Reported measurements

Researchers measured KSr4B3O9 (powder, orthorhombic Ama2, doped with 1.25% Eu2+) and found that its unit cell is a = 11.057 Å, b = 12.012 Å, c = 6.9 Å.
Researchers measured KAlSi3O8 (sanidine) and found that its unit cell is a = 8.539 Å, b = 13.015 Å, c = 7.179 Å.